Experimental results

Ni (fcc, dilute limit, highest of three temperature ranges, for H) by measurement -> diffusion prefactor D0 0.0069 cm²/s
Ti (polycrystal, beta, low-energy term of two-exponential fit, for Fe, 1173 to 1873 K) by measurement -> diffusion prefactor D0 0.0078 cm²/s
U (polycrystal, γ, for U, 1076 to 1342 K) by measurement -> diffusion prefactor D0 0.00119 cm²/s
Cd (P63/mmc, hcp, for Cd, along c, 420 to 600 K) by measurement -> diffusion prefactor D0 0.118 cm²/s
SiO2 (amorphous, commercial silica glass, for Na, 443 to 523 K) by measurement -> diffusion prefactor D0 2.13 cm²/s
Fe (γ, for Nb) by measurement -> diffusion prefactor D0 5.6 cm²/s
Sn (for Ag, in the basal plane, 408 to 498 K) by measurement -> diffusion prefactor D0 0.18 cm²/s
GaAs (donor dopant, for Se) by measurement -> diffusion prefactor D0 3000 cm²/s
Pd (for Pd, 1323 to 1723 K) by measurement -> diffusion prefactor D0 0.205 cm²/s
Ti (polycrystal, β, higher-energy term of two listed, for Mo, 1173 to 1873 K) by measurement -> diffusion prefactor D0 20 cm²/s
Ni0.9Al0.1 (disordered Ni-rich solid solution, interdiffusion, Boltzmann-Matano, for Al) by measurement -> diffusion prefactor D0 0.151 cm²/s
Ag (for Hg) by measurement -> diffusion prefactor D0 0.08 cm²/s
FeTiO3 (ilmenite, implanted gas, for Ne, 1273 K) by measurement -> diffusion prefactor D0 1.95e-11 cm²/s
Au0.49Zn0.51 (β′ (ordered), for Au, 701 to 923 K) by measurement -> diffusion prefactor D0 0.016 cm²/s
Si (for Tl) by measurement -> diffusion prefactor D0 16.5 cm²/s
AgBr (for Ag, 473 to 623 K) by measurement -> diffusion prefactor D0 7.6 cm²/s
KCl (for Eu, 700 to 820 K) by measurement -> diffusion prefactor D0 0.064 cm²/s
V0.85Nb0.15 (intrinsic diffusion coefficient, for V, 1677 to 2023 K) by measurement -> diffusion prefactor D0 0.026 cm²/s
Tl (Im-3m, polycrystal, bcc, for Ag, 513 to 573 K) by measurement -> diffusion prefactor D0 0.042 cm²/s
Zr (α, mean including Zircaloy 2 and 4 samples, for H, 548 to 973 K) by measurement -> diffusion prefactor D0 0.007 cm²/s
Mo (annealed in vacuum, for Nb, 2173 to 2548 K) by measurement -> diffusion prefactor D0 14 cm²/s
Cr (chemical diffusion, 2 at.% Nb, for Nb, 1373 to 1897 K) by measurement -> diffusion prefactor D0 34 cm²/s
Si (for In) by measurement -> diffusion prefactor D0 16.5 cm²/s
Co0.494Ni0.506 (polycrystal, contains 0.1-0.2% Mg, for Co, 1373 to 1623 K) by measurement -> diffusion prefactor D0 0.18 cm²/s
Tl (P63/mmc, α, for Tl, along c, 420 to 500 K) by measurement -> diffusion prefactor D0 0.4 cm²/s
SiO2 (amorphous, film, B2O3 vapour source, Ar, surface concentration 1E18-8E18 cm-3, for B, 1323 to 1523 K) by measurement -> diffusion prefactor D0 0.0516 cm²/s
Cd (P63/mmc, hcp, for Cd, along c, 383 to 588 K) by measurement -> diffusion prefactor D0 0.05 cm²/s
NiAl (Pm-3m, B2, for Ni) by measurement -> diffusion prefactor D0 4.5 cm²/s
Si (for Al) by measurement -> diffusion prefactor D0 0.5 cm²/s
Pd (Fm-3m, fcc, for Pd, 1323 to 1773 K) by measurement -> diffusion prefactor D0 0.205 cm²/s
Hf (polycrystal, β, 97.9% pure, for Hf, 2068 to 2268 K) by measurement -> diffusion prefactor D0 0.0012 cm²/s
Co0.772Ti0.228 (polycrystal, Co3Ti, for Co, 1074 to 1323 K) by measurement -> diffusion prefactor D0 0.012 cm²/s